Experimental results

Experiment gives KO2 (298 K) a formation enthalpy of -284.93 kJ/mol.
Experiment gives CuInSe2 a formation enthalpy of -200 kJ/mol.
Experiments find that Ba3N2 has a formation enthalpy of -376.6 kJ/mol.
Experiment gives KF(H2O)2 (orthorhombic) a formation enthalpy of -1165 kJ/mol.
Experiments find that La2Te3 has a formation enthalpy of -784.9 kJ/mol.
Experiment gives ZnI2 (tetragonal) a formation enthalpy of -212 kJ/mol.
Experiments find that Al0.67Cu0.33 (θ, 298 K) has a formation enthalpy of -13.4 kJ/mol.
Experiments find that Cu2S (298 K) has a formation enthalpy of -83.43 kJ/mol.
Experiments find that NaCl (halite, 298.15 K) has a formation enthalpy of -411 kJ/mol.
Experiment gives KHSO4 (298.15 K) a formation enthalpy of -1158 kJ/mol.
Experiment gives Fe0.95O (Fm-3m, rocksalt, 298 K) a formation enthalpy of -266.1 kJ/mol.
Experiment gives MnTe (hexagonal, 298 K) a formation enthalpy of -109.2 kJ/mol.
Experiment gives MnS (Fm-3m, alabandite, 298.15 K) a formation enthalpy of -213.87 kJ/mol.
Experiments find that EuF3 has a formation enthalpy of -1619 kJ/mol.
Experiments find that CdSe2O5 (approximate, derived from dissolution enthalpy, 298 K) has a formation enthalpy of -827.7 kJ/mol.
Experiments find that BaCl2(H2O)2 (298 K) has a formation enthalpy of -1462.7 kJ/mol.
Experiment gives SiO2 a formation enthalpy of -911 kJ/mol.
Experiments find that SrF2 (298 K) has a formation enthalpy of -1216.3 kJ/mol.
Experiment gives CdSeO3 (α, approximate, derived from dissolution enthalpy, 298 K) a formation enthalpy of -583.5 kJ/mol.
Experiment gives (Hg2N)2O (298 K) a formation enthalpy of 318.8 kJ/mol.
Experiment gives Hg2I2 (298 K) a formation enthalpy of -119.1 kJ/mol.
Experiment gives Cs2NbCl6 a formation enthalpy of -1663 kJ/mol.
Experiments find that Ag2CrO4 (Pnma, orthorhombic, 298.15 K) has a formation enthalpy of -731.8 kJ/mol.
Experiment gives BiF3 (298 K) a formation enthalpy of -910.8 kJ/mol.